Reported measurements

- Au (Fm-3m, fcc): stacking-fault energy (experimental) 0.032 J/m²
- Ag (fcc): stacking-fault energy (experimental) 0.02 J/m²
- Pt (intrinsic fault, 298 K): stacking-fault energy (experimental) 0.322 J/m²
- Ge (Fd-3m, diamond): stacking-fault energy (experimental) 0.06 J/m²
- Zn: stacking-fault energy (experimental) 0.14 J/m²
- NiCoFe (Fm-3m, powder, fcc): stacking-fault energy (experimental) 0.0313 J/m²
- Cu (fcc): stacking-fault energy (experimental) 0.04 J/m²
- Ag (approximate value): stacking-fault energy (experimental) 0.02 J/m²
- CoSi2 ((001) face, [010](001) slip, 90 degree dislocation, anisotropic elasticity): stacking-fault energy (experimental) 0.194 J/m²
- CdS (P63mc, (0001) face, wurtzite, basal-plane fault): stacking-fault energy (experimental) 0.01 J/m²
- CoSi2 ((011) face, 1/2[0-11](011) slip, 28 degree dislocation, anisotropic elasticity): stacking-fault energy (experimental) 0.036 J/m²
- Ag0.925Al0.075 (intrinsic fault, 298 K): stacking-fault energy (experimental) 0.008 J/m²
- Co: stacking-fault energy (experimental) 0.02 J/m²
- Mo0.97V0.03Si2 (I4/mmm, (110) face, C11b, nominal composition): stacking-fault energy (experimental) 0.321 J/m²
- Cu0.7Zn0.3: stacking-fault energy (experimental) 0.02 J/m²
- Ag: stacking-fault energy (experimental) 0.0163 J/m²
- Ni3Mn (disordered alloy, approximate value): stacking-fault energy (experimental) 0.02 J/m²
- GaAs (F-43m, zincblende, intrinsic): stacking-fault energy (experimental) 0.045 J/m²
- Ni75Al25 (Pm-3m, polycrystal, L12, complex stacking fault (CSF) on {111}, from superdislocation dissociation): stacking-fault energy (experimental) 0.236 J/m²
- Al2O3 ((10-10) face, sapphire, fault vector 1/3<10-10>): stacking-fault energy (experimental) 0.23 J/m²